Laboratory data

## BaN2 (for N-N)
Measured results
bond length: 1.22 Å

## Yb2Fe3O7 (P63/mmc, Fe(1) site, single T layer, apical O(1), for Fe-O)
Measured results
bond length: 1.99 Å

## NdCo2Si2 (I4/mmm, ThCr2Si2 type, for Si-Si)
Measured results
bond length: 2.534 Å

## NbF5 (average to terminal F, for Nb-F)
Measured results
bond length: 1.77 Å

## NH4I (Fm-3m, NaCl type (B1), for N-I)
Measured results
bond length: 3.63 Å

## AgNO2 (Imm2, orthorhombic, for Ag-O)
Measured results
bond length: 2.441 Å

## AgF (for Ag-F)
Measured results
bond length: 2.46 Å

## Sr (Im-3m, bcc (A2), for Sr-Sr, 887 K)
Measured results
bond length: 4.218 Å